Q: What unit cell has been measured for K4B10H4O19 (298 K)?
A: a = 18.077 Å, b = 6.857 Å, c = 13.266 Å.

Task: give the experimental result for PbMg2 (Fm-3m, fluorite or antifluorite type).
Answer: unit cell a = 6.85 Å

Q: What unit cell has been measured for Rb2Mo6Se6 (P63/m)?
A: a = 9.243 Å.

Q: What unit cell has been measured for Cs0.65Pb3.65Bi11.35Se21 (monoclinic)?
A: a = 32.172 Å, b = 4.159 Å, c = 17.499 Å.

Task: give the experimental result for ZnGeF6(H2O)6 (R-3).
Answer: unit cell a = 9.45 Å, c = 9.8 Å

Task: give the experimental result for Tl2S (R-3, carlinite).
Answer: unit cell a = 12.12 Å, c = 18.175 Å

Q: What unit cell has been measured for Cu3AsSe4 (F-43m, disordered zincblende)?
A: a = 5.5 Å.

Q: What unit cell has been measured for BaAlF5 (γ)?
A: b = 9.724 Å, c = 7.366 Å.

Task: give the experimental result for FeCr2O4 (Fd-3m, spinel).
Answer: unit cell a = 8.393 Å

Q: What unit cell has been measured for PdO (P42/mmc, tetragonal)?
A: c = 5.336 Å.

Task: give the experimental result for Zn2SiO4 (willemite).
Answer: unit cell a = 13.96 Å, c = 9.34 Å

Q: What unit cell has been measured for Te (P3221)?
A: a = 4.447 Å, c = 5.915 Å.

Q: What unit cell has been measured for NiNb2O6 (columbite)?
A: a = 14.022 Å, b = 5.675 Å, c = 5.015 Å.

Q: What unit cell has been measured for AlB12 (α, tetragonal)?
A: a = 10.16 Å, c = 14.28 Å.

Task: give the experimental result for LiMn2O4 (Fd-3m, powder, spinel, main phase of nominal LiMn2O4 sample).
Answer: unit cell a = 8.245 Å

Q: What unit cell has been measured for CoSe2 (pyrite)?
A: a = 5.866 Å.

Task: give the experimental result for Sb3O6(OH) (Fd-3m, stibiconite).
Answer: unit cell a = 10.27 Å

Task: give the experimental result for MnO (Fm-3m, rocksalt).
Answer: unit cell a = 4.4 Å

Q: What unit cell has been measured for BaH2 (orthorhombic)?
A: a = 7.845 Å, b = 6.801 Å, c = 4.175 Å.

Task: give the experimental result for Zn3(VO4)2 (β).
Answer: unit cell a = 9.8 Å, b = 8.34 Å, c = 10.27 Å

Q: What unit cell has been measured for YRu3B2 (P6/mmm, hexagonal CeCo3B2 type)?
A: a = 5.471 Å.

Q: What unit cell has been measured for Ag2S (β, monoclinic)?
A: a = 4.23 Å, b = 6.93 Å, c = 7.86 Å.

Task: give the experimental result for KEuS2 (R-3m, α-NaFeO2 type).
Answer: unit cell a = 4.093 Å

Task: give the experimental result for Mg3N2 (Ia-3, cubic).
Answer: unit cell a = 9.968 Å

Task: give the experimental result for PbSeO3 (paramolybdomenite).
Answer: unit cell a = 8.997 Å, b = 8.159 Å, c = 9.032 Å

Q: What unit cell has been measured for LaCd (Pm-3m, B2 (CsCl type))?
A: a = 3.9 Å.

Q: What unit cell has been measured for CrSBr (FeOCl type, 293 K)?
A: a = 4.767 Å, b = 3.506 Å, c = 7.965 Å.

Task: give the experimental result for Zn0.9849Hg0.0151 (P63/mmc, hcp (A3)).
Answer: unit cell a = 2.67 Å, c = 4.97 Å

Task: give the experimental result for BaFeO2.5 (monoclinic, oxygen-vacancy-ordered).
Answer: unit cell a = 6.975 Å, b = 11.728 Å, c = 23.451 Å

Q: What unit cell has been measured for HAlSi2O6 (P43212, keatite type)?
A: a = 7.586 Å, c = 8.402 Å.

Q: What unit cell has been measured for LiMoS2?
A: a = 6.963 Å, b = 6.386 Å, c = 6.25 Å.

Task: give the experimental result for HoPd2Ge (YPd2Si type).
Answer: unit cell a = 7.318 Å, b = 7.036 Å, c = 5.553 Å